In the laboratory, Os (hexagonal, 298 K) shows a resistivity of 9.5 μΩ cm. According to lab measurements, Ca12Al14O32 (C12A7 electride, conductivity, Czochralski crystal containing Ir impurity, 298 K) has a resistivity of 667 μΩ cm.